Laboratory data

| formula | formation enthalpy [kJ/mol], measured |
|---|---|
| MnS (298 K) | -213.38 |
| Al(OH)3 (298 K) | -1280 |
| Al2SiO5 (kyanite, 298.15 K) | -2593.8 |
| KNO2 (R-3m, 298 K) | -370.2 |
| PbBr2 (298 K) | -276.45 |
| LaSn3 | -253.6 |
| K2S2O7 (298 K) | -1986.6 |
| GeSb4Te7 (layered tetradymite-like, silver-saturated, extrapolated from 455-505 K, 298 K) | -135.32 |